Experimental results

Hg3Te2UCl6 (monoclinic, approximate) by measurement -> band gap 2.6 eV